[measured] WC0.82 (Fm-3m, β, B1, high-temperature phase, approximate composition): unit cell = a = 4.21 Å
[measured] UFeGa (P-62m, Fe2P type, along c): unit cell = c = 3.9 Å
[measured] La0.48Pr0.02Ca0.5MnO3 (polycrystal): unit cell = a = 5.41 Å, b = 7.64 Å, c = 5.44 Å
[measured] K0.648Na0.273Ca0.079Al1.079Si2.921O8 (triclinic feldspar, K-exchanged natural plagioclase): unit cell = a = 8.43 Å, b = 12.96 Å, c = 7.2 Å
[measured] Ni3Nb (δ, orthorhombic): unit cell = a = 5.11 Å, b = 4.25 Å, c = 4.56 Å
[measured] Cr2N (hexagonal, 298 K): unit cell = a = 4.8 Å, c = 4.48 Å
[measured] Na4SnS4 (tetragonal, first modification): unit cell = a = 13.84 Å, c = 27.42 Å
[measured] Ca2Fe0.050Al0.050Si0.90O3.950 (β-Ca2SiO4 type): unit cell = a = 5.5 Å, b = 6.75 Å, c = 9.34 Å